Values from experiment

| formula | unit cell, measured |
|---|---|
| Tl2SnS3 (monoclinic) | a = 7.42 Å, b = 3.84 Å, c = 23.27 Å |